Reported measurements

formula, source, superconducting temperature [K]
"La1.85Sr0.15Cu0.985Zn0.015O4 (ceramic, T-phase (K2NiF4 type), resistive midpoint, oxygen content 4-y)", measured, 23
La1.92Sr0.08CuO4 (oxygen excess unknown), measured, 10
"YBa2Cu3O7 (film, zero resistance, oxygen-annealed, many a-axis grains)", measured, 87
Nb0.2Ta0.8, measured, 4.7
"Rb2KC60 (fcc, sample No. 2 of same nominal composition)", measured, 26
Th, measured, 1.3
"Re0.76V0.24 (P42/mnm, D8b)", measured, 4.5
CHf0.4Nb0.6, measured, 5.6
"Nb3Ge (Pm-3n, A15, onset, disordered by neutron irradiation to 2.1e19 n/cm2)", measured, 9.1
"ErRh4B4 (tetragonal, upper transition, reentrant superconductor)", measured, 8.7
"ThC1.35 (I-43d, sesquicarbide, Pu2C3 type)", measured, 4.1
"TiO0.95 (Fm-3m, NaCl type)", measured, 0.65